Task: give the experimental result for LiAlSi2O6(H2O) (at 589 nm, bikitaite, natural mineral, greatest principal value).
Answer: refractive index 1.522

Task: give the experimental result for Si3N4 (amorphous, film, encapsulant film on GaAs).
Answer: refractive index 2.03

Q: What refractive index has been measured for MgBaF4 (at 157.63 nm, middle principal value, 295 K)?
A: 1.6138.

Q: What refractive index has been measured for SiO2 (at 589 nm, crystalline, 6-coordinated Si, mean over crystal directions if anisotropic)?
A: 1.812.

Q: What refractive index has been measured for HIO3 (at 450 nm, α, axes in IRE convention, b = 7.7333 A, along b, 298 K)?
A: 2.0184.

Q: What refractive index has been measured for CaSn(BO3)2 (R-3, at 589 nm, nordenskiöldine, dolomite type, natural mineral, along c)?
A: 1.66.

Q: What refractive index has been measured for FeSO4(H2O)7 (at 589 nm, melanterite, middle principal value)?
A: 1.479.

Task: give the experimental result for WO3 (amorphous, film, at 500 nm, effective index, CVD at 200 C on Si(111), as-deposited, possibly off-stoichiometric).
Answer: refractive index 2.5

Q: What refractive index has been measured for ZnS (F-43m, at 630 nm, zincblende, natural crystal, about 0.2% FeS)?
A: 2.353.

Q: What refractive index has been measured for PbFe3(PO4)(SO4)(OH)6 (R-3m, at 589 nm, corkite, in the basal plane)?
A: 1.93.

Q: What refractive index has been measured for Rb2Cu(SO4)2(H2O)6 (at 431 nm, least principal value)?
A: 1.4989.

Task: give the experimental result for Rh(NH3)3(NO2)3 (first of two listed entries, least principal value).
Answer: refractive index 1.7

Q: What refractive index has been measured for LiNbO3 (R3c, at 600 nm, multidomain, in the basal plane)?
A: 2.2967.

Q: What refractive index has been measured for Ag (at 1550 nm)?
A: 0.45.

Task: give the experimental result for Mg2(PO4)(OH) (at 589 nm, holtedahlite, along c).
Answer: refractive index 1.597

Q: What refractive index has been measured for Fe2(SO4)3(H2O)7 (P21/c, at 589 nm, kornelite, middle principal value)?
A: 1.586.

Task: give the experimental result for AgBr (cubic, 293 K).
Answer: refractive index 2.252

Task: give the experimental result for Al (at 500 nm).
Answer: refractive index 0.667

Q: What refractive index has been measured for CaCO3 (R-3c, at 340 nm, calcite, along c)?
A: 1.506.

Q: What refractive index has been measured for PbO (Pca21, at 671 nm, massicot, orthorhombic, greatest principal value)?
A: 2.71.

Q: What refractive index has been measured for UO2(NO3)2(H2O)6 (at 589 nm, rhombic)?
A: 1.4967.

Q: What refractive index has been measured for Ca3(PO4)2 (at 589 nm, β, in the basal plane)?
A: 1.622.

Q: What refractive index has been measured for Pt (at 589 nm, bulk)?
A: 2.06.

Task: give the experimental result for Gd2(MoO4)3 (at 1064 nm, greatest principal value).
Answer: refractive index 1.8637

Q: What refractive index has been measured for MgHPO4(H2O)3 (at 589 nm, newberyite)?
A: 1.517.

Task: give the experimental result for CaTe3O8 (C2/c, at 589 nm, carlfriesite, least principal value).
Answer: refractive index 1.982

Task: give the experimental result for Sn (at 590 nm, thin-film databook value).
Answer: refractive index 1.48

Q: What refractive index has been measured for AlAs (at photon energy near the band gap, 300 K)?
A: 3.2.

Task: give the experimental result for KH2PO4 (at 630 nm, in the basal plane).
Answer: refractive index 1.512

Q: What refractive index has been measured for ZnTe (at 3410 nm, cubic (-43m))?
A: 2.7.

Q: What refractive index has been measured for BiB3O6 (middle principal value)?
A: 1.7854.

Q: What refractive index has been measured for Na0.5Ca0.5Al1.5Si2.5O8 (P-1, at 589 nm, labradorite, middle principal value)?
A: 1.558.